VC0.82 (approximate) was studied experimentally, and its work function equals 4.05 eV.